Laboratory data

## Be2(BO3)(OH) (at 589 nm, hambergite, middle principal value)
Experimental results
refractive index: 1.587

## AlAs (F-43m, at 900 nm, zincblende, approximate)
Experimental results
refractive index: 3

## NaFePO4 (at 589 nm, maricite)
Experimental results
refractive index: 1.695

## GeO2 (at 589 nm, quartz type, in the basal plane)
Experimental results
refractive index: 1.697

## MgO (film, at 550 nm, deposited at 50 C)
Experimental results
refractive index: 1.7

## LiNbO3 (at 632.82 nm, congruent composition, absolute index (relative to vacuum), along c, 293 K)
Experimental results
refractive index: 2.2024

## Pr2(SO4)3(H2O)8 (C2/c, at 589 nm, least principal value)
Experimental results
refractive index: 1.54

## Nb2O5 (film, at 632.8 nm, sputtered)
Experimental results
refractive index: 2.316